Measured properties

- CuSbS2 (film, UV-vis absorption): optical gap (experimental) 1.4 eV
- Ga2O3 (film, β, conductive film, direct-allowed extrapolation, (αhν)^2 plot): optical gap (experimental) 4.9 eV
- CaCu3Ti4O12 (Im-3, film, cubic perovskite-related, 250 nm sputtered film on FTO, UV-Vis Tauc plot): optical gap (experimental) 3.2 eV
- In2O3 (film, 2.7e+20 carriers per cm³, Sn-doped (ITO), as-deposited by reactive DC magnetron sputtering, Burstein-Moss shifted): optical gap (experimental) 3.75 eV